Experimental results

Task: give the experimental result for Na (Im-3m, bcc, adiabatic, 299 K).
Answer: elastic constant C44 4.34 GPa

Task: give the experimental result for Al (adiabatic, 773 K).
Answer: elastic constant C44 20.63 GPa

Task: give the experimental result for Fe (cubic, 293 K).
Answer: elastic constant C44 116.5 GPa

Q: What elastic constant C44 has been measured for SiC (hexagonal)?
A: 169 GPa.

Task: give the experimental result for LiH (natural Li isotopes, adiabatic, 298 K).
Answer: elastic constant C44 42.4 GPa

Q: What elastic constant C44 has been measured for Cd (hcp, lowest temperature with data)?
A: 24.2 GPa.

Q: What elastic constant C44 has been measured for KCl0.205Br0.795 (298 K)?
A: 5.3 GPa.

Q: What elastic constant C44 has been measured for ZnS (zincblende)?
A: 45.58 GPa.

Q: What elastic constant C44 has been measured for Ta (Im-3m, bcc, 298 K)?
A: 81.8 GPa.

Task: give the experimental result for InSb (298 K).
Answer: elastic constant C44 31.11 GPa

Q: What elastic constant C44 has been measured for ThO2 (Fm-3m, fluorite, 298 K)?
A: 79 GPa.

Task: give the experimental result for Dy (300 K).
Answer: elastic constant C44 24.7 GPa

Q: What elastic constant C44 has been measured for Cd?
A: 18.5 GPa.

Q: What elastic constant C44 has been measured for YbAgGe (P-62m, hexagonal, zero field, 4.2 K)?
A: 34.4 GPa.

Q: What elastic constant C44 has been measured for CaSO4 (anhydrite, 298 K)?
A: 33 GPa.

Task: give the experimental result for Ti (hexagonal).
Answer: elastic constant C44 46 GPa